Laboratory data

Pt (linear term of fitted expansion polynomial, at 0 C, 273 K) by measurement -> linear thermal expansion coefficient 8.988 10⁻⁶/K
V (Im-3m, bcc, 473 to 1273 K) by measurement -> linear thermal expansion coefficient 8.95 10⁻⁶/K
ZrScMo2VO12 (orthorhombic, Pbcn setting, along b) by measurement -> linear thermal expansion coefficient -5.43 10⁻⁶/K
Ca0.015Mg0.305Fe0.68SiO3 (ferrohypersthene, along c, 293 to 1123 K) by measurement -> linear thermal expansion coefficient 15.4 10⁻⁶/K
Ti2AlC (211 MAX phase, along a) by measurement -> linear thermal expansion coefficient 8.6 10⁻⁶/K
Be (along c, 500 K) by measurement -> linear thermal expansion coefficient 13 10⁻⁶/K
Al6Si2O13 (ceramic, mullite) by measurement -> linear thermal expansion coefficient 3.8 10⁻⁶/K
RbI (100 to 200 K) by measurement -> linear thermal expansion coefficient 37.3 10⁻⁶/K
SrZr4P6O24 (NaZr2P3O12 (NZP) type, along c) by measurement -> linear thermal expansion coefficient -1.2 10⁻⁶/K
Nb2Be17 (hexagonal, 293 to 1700 K) by measurement -> linear thermal expansion coefficient 15.8 10⁻⁶/K
Al2O3 (R-3c, sapphire, along c, 293 K) by measurement -> linear thermal expansion coefficient 6.4 10⁻⁶/K
Be12Ta (provisional recommended values, ±10%, 293 K) by measurement -> linear thermal expansion coefficient 8.4 10⁻⁶/K
Nb0.99Zr0.01 (well-annealed alloy, provisional values, 1000 K) by measurement -> linear thermal expansion coefficient 8.4 10⁻⁶/K
CaTh(PO4)2 (brabantite, monoclinic, along b, 298 to 1173 K) by measurement -> linear thermal expansion coefficient 9.9 10⁻⁶/K
SiO2 (amorphous, 80 K) by measurement -> linear thermal expansion coefficient -0.7 10⁻⁶/K
Cu (polycrystal, commercial-purity copper CA110) by measurement -> linear thermal expansion coefficient 16.5 10⁻⁶/K